Reported measurements

Task: give the experimental result for Lu2SiO5 (monoclinic C).
Answer: unit cell a = 14.242 Å, b = 6.633 Å, c = 10.235 Å

Task: give the experimental result for CuGaS2 (I-42d, chalcopyrite).
Answer: unit cell a = 5.348 Å, c = 10.483 Å

Task: give the experimental result for Ti5S8 (hR6.4).
Answer: unit cell a = 3.418 Å, c = 34.36 Å

Q: What unit cell has been measured for Al66Ti25Cr6Fe3 (Pm-3m, polycrystal, L1_2)?
A: a = 3.952 Å.

Q: What unit cell has been measured for KAlGe3O8 (powder, paracelsian type)?
A: a = 9.44 Å, b = 9.83 Å, c = 8.709 Å.

Q: What unit cell has been measured for Pb5(Si0.5Ge0.5O4)(PO4)2 (apatite)?
A: a = 9.81 Å, c = 7.3 Å.

Task: give the experimental result for Ni50Mn25Ga21Fe4 (Fm-3m, L21 austenite, as-prepared microwire, 298 K).
Answer: unit cell a = 5.828 Å

Task: give the experimental result for Ca2Al2Si3O10(OH)2 (prehnite).
Answer: unit cell a = 4.64 Å, b = 5.48 Å

Q: What unit cell has been measured for YbRh2Si2?
A: a = 4.01 Å, c = 9.841 Å.

Task: give the experimental result for Ca6Bi2Na2(PO4)6F2 (P63/m, apatite).
Answer: unit cell a = 9.449 Å, c = 6.952 Å

Task: give the experimental result for Th0.0216U0.9784Be13.
Answer: unit cell a = 10.258 Å

Task: give the experimental result for CaAl2Si2O8 (primitive anorthite, 298 K).
Answer: unit cell a = 8.173 Å, b = 12.869 Å, c = 14.165 Å